Reported measurements

## La0.67Ba0.33MnO3
Measured results
Curie temperature: 337 K

## CuMg0.5Mn1.5O4 (spinel)
Measured results
Curie temperature: 57 K

## La1.7Bi0.3MnCoO6 (ordered perovskite)
Measured results
Curie temperature: 205 K

## YbNi4P2 (P42/mnm, polycrystal, ZrFe4Si2 type)
Measured results
Curie temperature: 0.17 K

## MnCr2S4 (Fd-3m, spinel)
Measured results
Curie temperature: 67 K

## Pr2Fe17 (R-3m, polycrystal, Th2Zn17 type, bulk arc-melted alloy)
Measured results
Curie temperature: 286 K

## ErRh4B4 (heat capacity maximum on heating, first-order reentrant superconducting-ferromagnetic transition)
Measured results
Curie temperature: 0.75 K

## Cd0.2Fe1.8SnS4
Measured results
Curie temperature: 245 K